[experimental] Al2O3 (sapphire, along c): static permittivity = 11
[experimental] AlN (film, highly c-axis oriented sputtered film): static permittivity = 8.7